Reported measurements

Experiment gives InP (zincblende, for In-P, 298 K) a bond length of 2.5 Å.
Experiments find that MoNiP (P-62m, ordered Fe2P (C22) type, for Ni-P) has a bond length of 2.2 Å.
Experiments find that Cu0.999925Fe0.000075 (around dilute Fe impurity, hydrogen-reduced alloy, for Fe-Cu) has a bond length of 2.5 Å.
Experiments find that CdBr2 (CdCl2 type, for Cd-Br) has a bond length of 2.8 Å.